Experimental results

## Si3N4
Measured results
density: 3.1 g/cm³

## Pt
Measured results
density: 21 g/cm³